Measured properties

| formula | melting point [K], lab-measured |
|---|---|
| Ta | 3300 |
| Se (trigonal (grey)) | 490 |
| Na2Se2O5 | 653 |
| Ne (solid, at 1 atm) | 24 |
| ScCl3 (R-3, BiI3 type) | 1230 |
| Cu3AsS4 | 931 |
| Hg2Cl2 (above the listed boiling point of 656.15 K) | 798 |
| CrSb2 (incongruent (peritectic)) | 991 |
| Ga2EuSe4 | 1380 |
| CaCl2 (Pnnm, CaCl2 type) | 1040 |
| AgGaTe2 (I-42d, chalcopyrite) | 950 |
| Hg (solid, temperature on IPTS-68 scale) | 234 |
| CuCl | 695 |
| Mn3O4 (I) | 1840 |
| WO2 | 1740 |
| SmF3 | 1570 |